In the laboratory, Ba4Ge3S9Cl2 (hexagonal) shows a band gap of 2.91 eV.
According to lab measurements, SnS has a band gap of 1.2 eV.
In the laboratory, GaN (298 K) shows a band gap of 3.3 eV.
In the laboratory, LaTiO3 (Mott insulating phase, approximate) shows a band gap of 0.2 eV.
According to lab measurements, CdTe (intrinsic, 300 K) has a band gap of 1.5 eV.
According to lab measurements, Gd2Ge2Se7 has a band gap of 1.38 eV.
In the laboratory, AlP (F-43m, zincblende, indirect, 300 K) shows a band gap of 2.52 eV.
In the laboratory, PbTe (approximate value, 300 K) shows a band gap of 0.3 eV.
According to lab measurements, CdS (P63mc, wurtzite, 300 K) has a band gap of 2.48 eV.
According to lab measurements, CuIn5Se8 (film, spray pyrolysis) has a band gap of 1.3 eV.
In the laboratory, SmB66 (YB66 type, electrical conductivity) shows a band gap of 0.8 eV.
According to lab measurements, BiCuSeO (P4/nmm, ZrCuSiAs type, indirect, bulk and powder, approximate) has a band gap of 0.8 eV.
In the laboratory, PbTe (0 K) shows a band gap of 0.2 eV.
According to lab measurements, Cu2Se (direct, 298 K) has a band gap of 1.2 eV.
According to lab measurements, AgBr (indirect) has a band gap of 2.71 eV.
In the laboratory, AgGaSe2 (I-42d, chalcopyrite, 298 K) shows a band gap of 1.8 eV.
In the laboratory, BaGa2GeS6 shows a band gap of 3.26 eV.
In the laboratory, SnTe (8e+20 carriers per cm³, p-type, degenerate, tunnelling, 300 K) shows a band gap of 0.2 eV.
According to lab measurements, ZnO (bulk) has a band gap of 3.2 eV.
According to lab measurements, Nb6I11 (approximate) has a band gap of 0.4 eV.
In the laboratory, Hg3Te2I2 shows a band gap of 1.93 eV.
According to lab measurements, Cr2O3 has a band gap of 3.35 eV.
In the laboratory, AgBi2I7 (film) shows a band gap of 1.87 eV.
According to lab measurements, SiC (3C, 300 K) has a band gap of 2.35 eV.
According to lab measurements, Gd3Sc2Ga3O12 (Ia-3d, garnet, 298 K) has a band gap of 6.4 eV.
In the laboratory, KI (Fm-3m, rock salt, mostly low-temperature values) shows a band gap of 6.34 eV.
In the laboratory, BaTiO3 (ceramic, 298 K) shows a band gap of 3.05 eV.
In the laboratory, Rb2ZnGe3S8 (triclinic) shows a band gap of 3.24 eV.
According to lab measurements, CdSnP2 (I-42d, chalcopyrite) has a band gap of 1.17 eV.
In the laboratory, HgGa2S4 (defect chalcopyrite, photoelectric) shows a band gap of 2.84 eV.
According to lab measurements, Mg0.33Zn0.67O (P63mc, film, wurtzite) has a band gap of 3.99 eV.
In the laboratory, Sc2O3 (Ia-3, bixbyite) shows a band gap of 6.3 eV.